Ta (Im-3m, bcc) by measurement -> vacancy migration energy 0.7 eV
Fe (Im-3m, α (bcc), recovery stage III) by measurement -> vacancy migration energy 0.6 eV
KCl (for K) by measurement -> vacancy migration energy 0.77 eV
Au by measurement -> vacancy migration energy 0.7 eV
Al2O3 (for Al) by measurement -> vacancy migration energy 3.78 eV
LiFePO4 (for Li, along b) by measurement -> vacancy migration energy 0.6 eV
AgCl (Fm-3m, rocksalt, Cd-doped crystals, Debye-Hückel corrected, for Ag) by measurement -> vacancy migration energy 0.27 eV
Ge (monovacancy, approximate, heavily doped) by measurement -> vacancy migration energy 0.2 eV
ZnS (for Zn) by measurement -> vacancy migration energy 1.04 eV
LiF (for F) by measurement -> vacancy migration energy 1.1 eV
NaCl (cation vacancy motion enthalpy, for Na) by measurement -> vacancy migration energy 0.7 eV
Cu (for Cu) by measurement -> vacancy migration energy 0.71 eV
Si (doubly positive vacancy V2+) by measurement -> vacancy migration energy 0.32 eV
Cu (fcc) by measurement -> vacancy migration energy 0.71 eV
AgBr (defect interactions neglected in analysis, for Ag) by measurement -> vacancy migration energy 0.35 eV
Au (monovacancy, approximate, pure gold at low vacancy concentrations) by measurement -> vacancy migration energy 0.9 eV
NaBr (cation vacancy, for Na) by measurement -> vacancy migration energy 0.63 eV
Ni (fcc) by measurement -> vacancy migration energy 1.04 eV
TlCl (for Cl) by measurement -> vacancy migration energy 0.09 eV
Ag0.76Zn0.24 (α, from long-range migration to sinks) by measurement -> vacancy migration energy 0.51 eV
Pb (Fm-3m, fcc, diffusion activation energy minus positron vacancy formation energy) by measurement -> vacancy migration energy 0.59 eV
KCl (analysis with Debye-Hückel (Lidiard) corrections, for Cl) by measurement -> vacancy migration energy 0.89 eV
NaClO3 (for Na) by measurement -> vacancy migration energy 0.46 eV
NaCl (for Cl) by measurement -> vacancy migration energy 0.86 eV
KCl (free vacancy, enthalpy, for K) by measurement -> vacancy migration energy 0.73 eV
Au by measurement -> vacancy migration energy 0.71 eV
NaF (analysis without long-range electrostatic interactions, for Na) by measurement -> vacancy migration energy 0.97 eV
NaCl (extrinsic region, below 650 °C, for Na) by measurement -> vacancy migration energy 0.72 eV
Pt (Fm-3m, fcc, monovacancy, from mono- and divacancy analysis of self-diffusion) by measurement -> vacancy migration energy 1.38 eV
LaGaO3 (perovskite, for O) by measurement -> vacancy migration energy 0.66 eV
Si (neutral monovacancy, float-zone, He-implanted, uncertainty 0.28 eV, for Si) by measurement -> vacancy migration energy 0.46 eV
Si by measurement -> vacancy migration energy 0.45 eV